SiO2 (tridymite, 473 K) by measurement -> density 2.22 g/cm³
Cs by measurement -> density 1.95 g/cm³
Mg (P63/mmc, hcp, 373 K) by measurement -> density 1.724 g/cm³
Ca (Fm-3m, fcc, extruded wire, 723 K) by measurement -> density 1.48 g/cm³